Reported measurements

compound	activation energy of diffusion (measured) [kJ/mol]
Sn (for Sn, in the basal plane)	104.7
Pt (for Ag, 1473 to 1873 K)	258.1